Laboratory data

## FeS
Experimental results
melting point: 1199 °C

## ZrI4 (above 1 atm sublimation point)
Experimental results
melting point: 499 °C

## AgReO4
Experimental results
melting point: 455 °C

## CuCl (P63mc, wurtzite, upper limit of beta phase range)
Experimental results
melting point: 422 °C

## Sb2S3 (Bi2S3 type)
Experimental results
melting point: 550 °C

## FeCl2
Experimental results
melting point: 674 °C

## Cs3SO4F
Experimental results
melting point: 798 °C

## Sm2O3
Experimental results
melting point: 2300 °C